Values from experiment

formula, source, diffusion coefficient [cm²/s]
"Si (for Fe, 1073 K)", experimental, 2e-07
"Si (total Fe, for Fe, 703 K)", experimental, 1.7e-08
"Ti0.9219Zr0.0781 (bcc, impurity diffusion, for Mo, 1373 K)", experimental, 1.96e-09
"SiO2 (for H, 873 K)", experimental, 1.5e-06
"Fe (α, for Fe, 1173 K)", experimental, 4.16e-11
"Fe4N (self-diffusion, for N, 827 K)", experimental, 7.9e-12
"Cr2O3 (film, bulk diffusion in oxide grown on Ni-Cr alloy, for Y, 1173 K)", experimental, 3.2e-18
"Ta2C (for C, 2873 K)", experimental, 2.97e-07
"Ge (approximate value, for Ni, 1073 K)", experimental, 3e-05
"NaAlSi3O8 (albite, for Na, 868 K)", experimental, 8e-13
"CoFe2O4 (spinel, self-diffusion, for Co, 1453 K)", experimental, 4.4e-11
"Au0.83Pd0.17 (partial (intrinsic) coefficient in chemical gradient, for Pd, 1198 K)", experimental, 1.14e-10
"Cu0.83Ni0.17 (partial (intrinsic) chemical diffusion coefficient, for Cu, 1333 K)", experimental, 3.7e-10
"Pb (starting concentration 1.9 at% Mg, for Mg, 543 K)", experimental, 1.3e-09
"Na (self-diffusion, for Na, 247.5 K)", experimental, 2.08e-10
"Pd0.18Au0.22Ag0.6 (partial (direct) coefficient in ternary alloy, Pd as dependent component, for Au, 1048 K)", experimental, 1.09e-11
"CoFe2O4 (self-diffusion, depends on oxygen pressure, for Fe, 1403 K)", experimental, 1e-11
"La0.80Sr0.20MnO3 (tracer D*, 1 atm O2, for O, 1173 K)", experimental, 1.27e-12
"Zr (for H, 1073 K)", experimental, 2e-05
"GaN (Mg+N implanted, gyrotron anneal only, 500 nm below Matano plane, for Mg, 1693 K)", experimental, 8.1e-13
"Pu (chemical diffusion, 0.01 at.% Mg, for Mg, 807 K)", experimental, 1.3e-09
"V0.09Zr0.09Ti0.82 (main ternary interdiffusion coefficient, Ti solvent-fixed frame, for V, 1073 K)", experimental, 2.3e-10
"Au (chemical diffusion, initial 20.1 at% Pt, for Pt, 1013 K)", experimental, 4.7e-12
"ZnSe (Se-rich anneal, at 7e20 Ga per cm3, for Ga, 1023 K)", experimental, 5e-11
"Ag (chemical diffusion, 7.99 at.% Zn alloy, for Zn, 1123 K)", experimental, 1.2e-08
"Fe0.982P0.018 (1 wt% P alloy, for N, 1423 K)", experimental, 8.8e-06
"Fe (α, for C, 1000 K)", experimental, 1.2e-06
"Ti (Im-3m, β, partial diffusion coefficient, for Fe, 1573 K)", experimental, 3.1e-07
"HgTe (interdiffusion, chalcogen saturated, extrapolated to pure compound, for Cd, 723 K)", experimental, 7e-12
"Fe (Fm-3m, γ, carbon-free, for Fe, 1223 K)", experimental, 5e-13
"La0.8Sr0.2FeO3 (perovskite, tracer D*, oxygen content 3+delta, for O, 973 K)", experimental, 1e-09
"Cu2S (β (hexagonal, 110-470 °C), self-diffusion of copper ions, for Cu, 693 K)", experimental, 9e-06